Experimental results

- MgCr2O4 (Fd-3m, for Cr): effective paramagnetic moment (lab-measured) 3.8 μB
- FeWO4 (P2/c, for Fe): effective paramagnetic moment (lab-measured) 5.4 μB
- Cs2CoCl4 (for Co, along principal axis 2, 83.8 K): effective paramagnetic moment (lab-measured) 4.4 μB
- MnSe (for Mn): effective paramagnetic moment (lab-measured) 5.7 μB
- (NH4)2Co(SO4)2(H2O)6 (for Co): effective paramagnetic moment (lab-measured) 5 μB
- MoBr3 (effective moment at this temperature, antiferromagnetic compound, not Curie-Weiss fit, for Mo, 293 K): effective paramagnetic moment (lab-measured) 1.2 μB
- MnSO4 (from susceptibility at a single temperature, for Mn, 292 K): effective paramagnetic moment (lab-measured) 5.8 μB
- NiTe (P63/mmc, NiAs type, for Ni): effective paramagnetic moment (lab-measured) 0.99 μB
- Dy2O3 (from room-temperature susceptibility, Curie law without Weiss constant, for Dy, 298 K): effective paramagnetic moment (lab-measured) 10 μB
- Fe2(SO4)3 (for Fe): effective paramagnetic moment (lab-measured) 5.9 μB
- Mn7Ga6 (for Mn, 1043 to 1133 K): effective paramagnetic moment (lab-measured) 4.3 μB
- Ho (for Ho): effective paramagnetic moment (lab-measured) 11 μB
- U0.8Y0.2Ga2 (P6/mmm, AlB2 type, for U): effective paramagnetic moment (lab-measured) 2.8 μB
- Pr4Pt9Al13 (polycrystal, fit above 100 K, at 0.1 T, for Pr): effective paramagnetic moment (lab-measured) 3.5 μB
- Cs3CoCl5 (for Co, 298 K): effective paramagnetic moment (lab-measured) 4.5 μB
- Cs2KAgF6 (Fm-3m, K2NaAlF6 type, for Ag): effective paramagnetic moment (lab-measured) 2.6 μB
- Mn3O4 (spinel, for Mn): effective paramagnetic moment (lab-measured) 5.3 μB
- Cr0.006Au0.994 (spin-glass alloy, clusters may enhance moment, for Cr): effective paramagnetic moment (lab-measured) 3.5 μB
- PrNi2 (Fd-3m, C15 (MgCu2 type), for Pr): effective paramagnetic moment (lab-measured) 3.6 μB
- Er2Co7B3 (for Co): effective paramagnetic moment (lab-measured) 2.4 μB
- Fe0.15Co0.85As3 (Im-3, skutterudite, for Fe): effective paramagnetic moment (lab-measured) 1.9 μB
- Mn0.05Ag0.95 (spin-glass alloy, clusters may enhance moment, for Mn): effective paramagnetic moment (lab-measured) 6.8 μB
- CeCo2Ge2 (I4/mmm, for Ce): effective paramagnetic moment (lab-measured) 2.7 μB
- Fe0.03Pd0.77Si0.20 (amorphous, dilute 3d impurity, x about 0.03, for Fe): effective paramagnetic moment (lab-measured) 5.8 μB
- YbNiSi3 (for Yb): effective paramagnetic moment (lab-measured) 3.9 μB
- TiF3 (for Ti, 300 K): effective paramagnetic moment (lab-measured) 1.8 μB
- Na4Rb6Tl13 (Im-3, per Tl13 cluster (one per formula unit), not per atom): effective paramagnetic moment (lab-measured) 1.7 μB
- YbF3 (for Yb, 300 K): effective paramagnetic moment (lab-measured) 4.5 μB
- RbFeCl3 (fit above 105 K, for Fe, along c): effective paramagnetic moment (lab-measured) 6.1 μB
- Yb3Ga5O12 (garnet, apparent moment at 300 K, including second-order Zeeman contribution, for Yb, 300 K): effective paramagnetic moment (lab-measured) 4.3 μB
- GdCo2B2 (for Gd): effective paramagnetic moment (lab-measured) 8 μB
- HoB4 (powder, for Ho): effective paramagnetic moment (lab-measured) 10 μB